Reported measurements

By experiment, one obtains for GaV0.15Ta4.85Se9 (powder, in 100 G field) a Curie temperature of 11.1 K.
By experiment, one obtains for Ni54.37Mn21.24Ga24.39 (powder, on cooling, stress-relief annealed in argon) a Curie temperature of 338.6 K.
Measurements on Tb (P63/mmc, hcp, helical to ferromagnetic) yield a Curie temperature of 220 K.
By experiment, one obtains for Er (conical ferromagnetic to antiferromagnetic transition) a Curie temperature of 20 K.
Measurements on BaMn2Fe16O27 (W-type hexaferrite) yield a Curie temperature of 690 K.
By experiment, one obtains for MnPdAs (P-62m, Fe2P type, zero-pressure value from quadratic fit to Tc versus pressure) a Curie temperature of 230.6 K.
Measurements on Gd5Ge2Si2 (first-order transition) yield a Curie temperature of 272 K.
Measurements on Mn2Sb (P4/nmm, Cu2Sb type, ferrimagnetic ordering temperature) yield a Curie temperature of 550 K.